Cu9Al4 (film, γ2, from interdiffusion in Cu-Al thin-film double layers, for Cu, 433 to 523 K) | measured | activation energy of diffusion 125 kJ/mol
Ag0.92Au0.08 (198Au tracer, for Au, 991 to 1213 K) | measured | activation energy of diffusion 202.2 kJ/mol
Fe0.94O (for Fe, 973 to 1613 K) | measured | activation energy of diffusion 122.88 kJ/mol
Co0.543Ga0.457 (polycrystal, for Ga, 1250 to 1340 K) | measured | activation energy of diffusion 307.8 kJ/mol
Cd (P63/mmc, hcp, for Cd, in the basal plane) | measured | activation energy of diffusion 82 kJ/mol
NH4NO3 (I (cubic), for NH4) | measured | activation energy of diffusion 53 kJ/mol
UO2 (for Xe, 1223 to 1973 K) | measured | activation energy of diffusion 376.44 kJ/mol
Si (Fd-3m, diamond cubic, for Si) | measured | activation energy of diffusion 496 kJ/mol
Fe (δ (bcc), for Fe, 1701 to 1765 K) | measured | activation energy of diffusion 240.7 kJ/mol
Cu0.417Zn0.583 (γ brass, interdiffusion, for Zn, 648 to 923 K) | measured | activation energy of diffusion 98 kJ/mol
W (polycrystal, for C, 2073 to 3073 K) | measured | activation energy of diffusion 169.1 kJ/mol
Pb (for Cd, 423 to 593 K) | measured | activation energy of diffusion 88.9 kJ/mol
Fe0.8478Cr0.1522 (polycrystal, α, paramagnetic, for Fe, 999 to 1050 K) | measured | activation energy of diffusion 215.6 kJ/mol
U0.906Mo0.094 (for U, 1073 to 1313 K) | measured | activation energy of diffusion 138.2 kJ/mol
Fe (Fm-3m, γ (fcc), for S) | measured | activation energy of diffusion 202 kJ/mol
Li (polycrystal, first term of two-exponential fit, for Li, 227 to 451 K) | measured | activation energy of diffusion 53.7 kJ/mol
InP (for Cd, 1000 to 1200 K) | measured | activation energy of diffusion 70 kJ/mol
Si (for Bi, 1463 to 1667 K) | measured | activation energy of diffusion 370.9 kJ/mol
Pt (second term of two-exponential fit, for Pt, 1523 to 1998 K) | measured | activation energy of diffusion 365 kJ/mol
Al (5.5-11.0 at.% Mg, for Mg, 670 to 850 K) | measured | activation energy of diffusion 119 kJ/mol
Ni0.889Cr0.111 (for Ni, 1313 to 1548 K) | measured | activation energy of diffusion 293.9 kJ/mol
Fe (α, chemical diffusion, 3-12 at% Si, ferromagnetic state, for Si, 673 to 873 K) | measured | activation energy of diffusion 287 kJ/mol
Al0.10Fe0.90 (polycrystal, α, ferromagnetic state, for Fe, 765 to 941 K) | measured | activation energy of diffusion 195.9 kJ/mol
Zr0.9726Sn0.0274 (for Zr, 1013 to 1100 K) | measured | activation energy of diffusion 268 kJ/mol